Measured properties

When EuSe is measured, the Curie temperature is 2.8 K.
Researchers measured Co4P (amorphous) and found that its Curie temperature is 620 K.
Researchers measured Mn1.08Bi (distorted NiAs type, quenched high-temperature phase, metastable phase quenched from high temperature) and found that its Curie temperature is 440 K.
Researchers measured MnFeGaO4 (spinel) and found that its Curie temperature is 223 K.
Researchers measured Bi2NiMnO6 (bulk) and found that its Curie temperature is 140 K.
When NdIr2 (Laves phase) is measured, the Curie temperature is 11.8 K.
Researchers measured ErMn2Ge2 (Er sublattice disordering; Mn sublattice antiferromagnetic) and found that its Curie temperature is 5.1 K.
When Mn2VO4 (Fd-3m, spinel) is measured, the Curie temperature is 62 K.
Researchers measured PbMn0.5Nb0.5O3 (perovskite, ferro-, ferri- or weakly ferromagnetic) and found that its Curie temperature is 11 K.
When Gd0.6Y0.4Al2 is measured, the Curie temperature is 100 K.
Researchers measured Fe2O3 (γ, bulk) and found that its Curie temperature is 848 K.
Researchers measured La2NiMnO6 (slowly cooled) and found that its Curie temperature is 300 K.
Researchers measured PrCo2B2 (I4/mmm, ThCr2Si2 type) and found that its Curie temperature is 19.5 K.
When CeRu2Ge2 (I4/mmm, ThCr2Si2 type) is measured, the Curie temperature is 7.5 K.
Researchers measured La0.6Pb0.4MnO3 and found that its Curie temperature is 337 K.
Researchers measured Gd0.6Y0.4 (spiral to ferromagnetic transition) and found that its Curie temperature is 84 K.
Researchers measured Fe0.5557Ni0.4443 and found that its Curie temperature is 723 K.
When La0.67Ba0.33MnO3 is measured, the Curie temperature is 345 K.
When Cu0.24Ni0.76 is measured, the Curie temperature is 346 K.
Researchers measured NiFe2O3F (Fd-3m, spinel) and found that its Curie temperature is 802 K.
Researchers measured NiSiF6(H2O)6 (R-3) and found that its Curie temperature is 0.135 K.
Researchers measured (Pr0.995Gd0.005)3Tl and found that its Curie temperature is 15 K.
When Sm3Co11B4 (P6/mmm) is measured, the Curie temperature is 458 K.
When Ni0.76Al0.24 is measured, the Curie temperature is 50 K.